Values from experiment

| composition | unit cell, experimental |
|---|---|
| CdS (β (cubic)) | a = 5.818 Å |
| Na3PaO4 (tetragonal) | a = 6.865 Å, c = 9.598 Å |